## LiF
Experimental results
bulk modulus: 66.7 GPa